Experimental results

Measurements on Rh (standard atomisation enthalpy) yield a cohesive energy of 556 kJ/mol. By experiment, one obtains for Ce (sublimation enthalpy at 298 K, 298 K) a cohesive energy of 419 kJ/mol. By experiment, one obtains for C (standard enthalpy of atomization from standard state) a cohesive energy of 715 kJ/mol. By experiment, one obtains for Rh (atomisation enthalpy at 298 K, from standard state, 298 K) a cohesive energy of 556.5 kJ/mol. By experiment, one obtains for Hf (atomisation enthalpy at 25 C, 298 K) a cohesive energy of 619.2 kJ/mol. By experiment, one obtains for Y (enthalpy of atomization at 25 C, 298 K) a cohesive energy of 410 kJ/mol. Measurements on Nd (standard enthalpy of atomization) yield a cohesive energy of 327 kJ/mol. Measurements on B (atomisation enthalpy) yield a cohesive energy of 562.7 kJ/mol. By experiment, one obtains for Rh (standard enthalpy of atomisation from the element's standard state, not 0 K energy) a cohesive energy of 557 kJ/mol. Measurements on Ti (standard enthalpy of atomisation, 298 K) yield a cohesive energy of 471 kJ/mol. By experiment, one obtains for P (white, enthalpy of atomisation at 298 K, 298 K) a cohesive energy of 317 kJ/mol. By experiment, one obtains for Ca (standard enthalpy of sublimation) a cohesive energy of 177 kJ/mol. Measurements on Na (bcc, atomization enthalpy at 298 K, 298 K) yield a cohesive energy of 108.4 kJ/mol. Measurements on Pb (atomisation enthalpy at 298.15 K, 298 K) yield a cohesive energy of 195 kJ/mol. Measurements on Y (hcp, standard enthalpy of atomisation, 298 K) yield a cohesive energy of 423 kJ/mol. Measurements on Fe (atomization enthalpy at 0 K, 0 K) yield a cohesive energy of 413 kJ/mol.